compound & method & elastic constant C44 [GPa] \\
\hline
KI (300 K) & experiment & 3.7 \\
KCl (150 K) & experiment & 6.6 \\
Mn2SiO4 (400 K) & experiment & 44 \\
KH2PO4 (tetragonal) & experiment & 12 \\
Ir (Fm-3m, fcc, 298 K) & experiment & 256 \\
NiAl (B2, 1273 K) & experiment & 85 \\
CaF2 (273.1 K) & experiment & 34 \\
SnTe & experiment & 9.7 \\
Pb (298 K) & experiment & 14 \\
CeO2 (fluorite, 298 K) & experiment & 60 \\
Be3Al2Si6O18 (beryl, 298 K) & experiment & 65 \\
RbBr (300 K) & experiment & 3.9 \\
CdTe (cubic) & experiment & 20 \\
SiC (F-43m, 3C) & experiment & 236 \\
SiO2 (P42/mnm, stishovite) & experiment & 258 \\
Co (hexagonal, adiabatic, 298 K) & experiment & 75 \\